Eu2O3 (monoclinic, atomization enthalpy at 298 K, 298 K) | lab-measured | cohesive energy 5.7 eV per atom
Y (sublimation energy) | lab-measured | cohesive energy 4.4 eV per atom
Hf (standard sublimation enthalpy) | lab-measured | cohesive energy 6.4 eV per atom
Th (Fm-3m, fcc) | lab-measured | cohesive energy 5.9 eV per atom
Li (0 K) | lab-measured | cohesive energy 1.6 eV per atom
HfBr4 | lab-measured | cohesive energy 3.9 eV per atom
Hg (α, rhombohedral) | lab-measured | cohesive energy 0.67 eV per atom
ZnSe | lab-measured | cohesive energy 2.7 eV per atom
Ga (heat of atomization) | lab-measured | cohesive energy 2.8 eV per atom
Mn | lab-measured | cohesive energy 3 eV per atom
K | lab-measured | cohesive energy 0.93 eV per atom
Br (orthorhombic) | lab-measured | cohesive energy 1.2 eV per atom
CdI2 | lab-measured | cohesive energy 1.8 eV per atom
Ar (solid, heat of sublimation at 0 K, 0 K) | lab-measured | cohesive energy 0.08 eV per atom
GaBr3 | lab-measured | cohesive energy 2.6 eV per atom
Hf (heat of sublimation to atoms) | lab-measured | cohesive energy 6.5 eV per atom